Experimental results

composition & method & piezoelectric coefficient d14 [pC/N] \\
\hline
SiO2 (β-quartz, 898 K) & experiment & 1.82 \\